Task: give the experimental result for K0.5Na0.5NbO3.
Answer: ferroelectric Curie temperature 415 °C

Task: give the experimental result for Na0.5Bi0.5TiO3 (ceramic, perovskite, temperature of permittivity maximum, relaxor; depolarisation near 200 C).
Answer: ferroelectric Curie temperature 320 °C

Task: give the experimental result for PbTiO3 (perovskite, first-order cubic-tetragonal transition).
Answer: ferroelectric Curie temperature 493 °C

Task: give the experimental result for BaTiO3 (ceramic, donor-doped PTCR ceramic).
Answer: ferroelectric Curie temperature 125 °C

Q: What ferroelectric Curie temperature has been measured for (K0.55Na0.45)0.965Li0.035Nb0.8Ta0.2O3?
A: 325 °C.

Task: give the experimental result for NaNO2.
Answer: ferroelectric Curie temperature 164 °C

Q: What ferroelectric Curie temperature has been measured for KNbO3 (tetragonal to cubic, first-order)?
A: 430 °C.

Task: give the experimental result for NaSr2Nb5O15 (tungsten bronze type).
Answer: ferroelectric Curie temperature 270 °C

Q: What ferroelectric Curie temperature has been measured for Sr2NaNb5O15 (ceramic, tungsten bronze, textured ceramic)?
A: 280 °C.

Q: What ferroelectric Curie temperature has been measured for BaTiO3 (perovskite, tetragonal-cubic transition, approximate)?
A: 130 °C.

Q: What ferroelectric Curie temperature has been measured for Sr1.85Ca0.15NaNb5O15 (ceramic, tungsten bronze, textured 88%, RTGG)?
A: 247 °C.

Q: What ferroelectric Curie temperature has been measured for Pb0.43Ba0.57Nb2O6 (tungsten bronze)?
A: 316 °C.